By experiment, one obtains for Nd1.85Ce0.15CuO4 (in the basal plane, 290 K) a resistivity of 500 μΩ cm. By experiment, one obtains for Fe (approximate, paramagnetic state, 1300 K) a resistivity of 110 μΩ cm. Measurements on Ni (293 K) yield a resistivity of 6.84 μΩ cm. Measurements on Fe3Si (BiF3 type (D03)) yield a resistivity of 130 μΩ cm. By experiment, one obtains for Cu (conductivity, approximate rounded value, 298 K) a resistivity of 1.7 μΩ cm. Measurements on Al yield a resistivity of 2.6316 μΩ cm. By experiment, one obtains for Ru (293 K) a resistivity of 7.64 μΩ cm. Measurements on As yield a resistivity of 30.03 μΩ cm.